Measured properties

compound & method & bulk modulus [GPa] \\
\hline
CdO & experiment & 140 \\
Ge (Fd-3m, Ge-I, cubic diamond, pressure derivative fixed at 4) & experiment & 70 \\